{"formula": "(NH4)2HAsO4 (monoclinic)", "source": "experimental", "density [g/cm³]": 1.989}
{"formula": "ZrI4 (Pa-3, cubic)", "source": "experimental", "density [g/cm³]": 4.85}